Experimental results

- NaAlSi3O8 (high albite, synthetic): density (measured) 2.607 g/cm³
- Cu (oxygen-free copper): density (measured) 8.9 g/cm³
- Ca2Mg5Si8O22(OH)2 (tremolite): density (measured) 3.1 g/cm³
- SiC (ceramic, hot-pressed with BeO additive): density (measured) 3.2 g/cm³